Rb2Sn2S8 is a semiconductor with a band gap of approximately 2.16 eV. Eg(potassium dithioferrate) = 0.35 eV.